Reported measurements

formula & method & unit cell \\
\hline
NdFe10SiC0.5 (I41/amd, BaCd11 type) & experiment & a = 10.083 Å, c = 6.529 Å \\
NaMgAl5(PO4)4(OH)6(H2O)2 (matioliite) & experiment & a = 25.075 Å, b = 5.047 Å, c = 13.437 Å \\
Tl4PbTe3 (tetragonal) & experiment & a = 8.841 Å \\
Zn(PO3)2 (monoclinic) & experiment & a = 9.734 Å, b = 8.889 Å, c = 4.963 Å \\
GeSe0.75Te0.25 (hexagonal, long-c polytype) & experiment & a = 3.82 Å \\
AgO (powder, 9 K) & experiment & a = 5.852 Å, b = 3.467 Å, c = 5.484 Å \\
Sn2Bi2Se5 (orthorhombic) & experiment & a = 4.203 Å, b = 13.899 Å, c = 32.056 Å \\
CdS (β, cubic) & experiment & a = 5.818 Å \\